Values from experiment

compound, source, effective paramagnetic moment [μB]
"Co0.52Ga0.48 (per Co atom on Ga site, slow-cooled, for Co)", experimental, 5
DyNi2B2C (for Dy), experimental, 10.21